Values from experiment

## GaAs (F-43m, zincblende, long-wavelength side, 300 K)
Experimental results
refractive index: 3.3

## CdS (at luminescence light)
Experimental results
refractive index: 2.6

## AgBr (at 486 nm)
Experimental results
refractive index: 2.3148

## SiO2 (at 500 nm, α-quartz, in the basal plane, 298 K)
Experimental results
refractive index: 1.549